Measured properties

## SiO2 (α-quartz, 298 K)
Measured results
elastic constant C44: 57.8 GPa

## PbTe (300 K)
Measured results
elastic constant C44: 13.4 GPa

## H2O (hexagonal ice, 257 K)
Measured results
elastic constant C44: 3.06 GPa

## NaCl (halite, 298 K)
Measured results
elastic constant C44: 12.84 GPa

## Fe (bcc, 250 K)
Measured results
elastic constant C44: 116 GPa

## Gd3Ga5O12 (Ia-3d, garnet, sample labelled [100], 293 K)
Measured results
elastic constant C44: 90.2 GPa

## Ba2NaNb5O15 (constant electric field)
Measured results
elastic constant C44: 65 GPa

## Zr0.7Nb0.3 (Im-3m, bcc, 300 K)
Measured results
elastic constant C44: 33.8 GPa

## KH2PO4 (293 K)
Measured results
elastic constant C44: 12.48 GPa

## Te (trigonal, 298 K)
Measured results
elastic constant C44: 32.7 GPa

## CdS (P63mc, wurtzite, 300 K)
Measured results
elastic constant C44: 15 GPa

## AgMg (beta', 77 K)
Measured results
elastic constant C44: 51.7 GPa

## SrTiO3 (amorphous, film, quasi-amorphous polar film under compressive stress)
Measured results
elastic constant C44: 24 GPa

## KCl (293 K)
Measured results
elastic constant C44: 6.25 GPa

## ZnTe (F-43m, zinc blende)
Measured results
elastic constant C44: 30.8 GPa

## Eu8Ga16Ge30 (298 K)
Measured results
elastic constant C44: 35 GPa

## Co2SiO4 (olivine, 298 K)
Measured results
elastic constant C44: 46.7 GPa

## NaNH4SeO4(H2O)2 (293 K)
Measured results
elastic constant C44: 5.36 GPa

## MgF2
Measured results
elastic constant C44: 56.5 GPa

## Mn1.62Fe1.38Al2Si3O12 (garnet, 298 K)
Measured results
elastic constant C44: 94.8 GPa

## Te (P3121, trigonal, adiabatic)
Measured results
elastic constant C44: 31.4 GPa

## Ti0.7163Cr0.2837 (Im-3m, β (bcc), brine quenched, 298 K)
Measured results
elastic constant C44: 47.7 GPa

## Cd
Measured results
elastic constant C44: 20 GPa

## CaO (298 K)
Measured results
elastic constant C44: 81 GPa

## SiO2 (amorphous, isotropic solid)
Measured results
elastic constant C44: 31.2 GPa

## TiO2 (P42/mnm, rutile, 298 K)
Measured results
elastic constant C44: 124 GPa

## ThO2 (Fm-3m, fluorite)
Measured results
elastic constant C44: 79.7 GPa

## Y3Al5O12 (garnet, 300 K)
Measured results
elastic constant C44: 115.1 GPa

## Cr (300 K)
Measured results
elastic constant C44: 100.8 GPa

## NaCl (Fm-3m, NaCl type)
Measured results
elastic constant C44: 12.65 GPa

## Co (P63/mmc, hcp, 298 K)
Measured results
elastic constant C44: 75.3 GPa

## Mg3Al2Si3O12 (pyrope, garnet, 298 K)
Measured results
elastic constant C44: 90 GPa